Experimental results

composition	transition pressure (experimental) [GPa]
GaAs (to metallic phase)	17.2
Dy (R-3m, polycrystal, hR24 (distorted fcc), to monoclinic C2/m, 298 K)	82